- Nd: standard entropy (experimental) 17.5 cal/(mol K)
- HgBr2 (298 K): standard entropy (experimental) 41 cal/(mol K)
- Cu2O (Pn-3m, cuprite, 298.15 K): standard entropy (experimental) 22.4 cal/(mol K)
- GaAs (298 K): standard entropy (experimental) 15.34 cal/(mol K)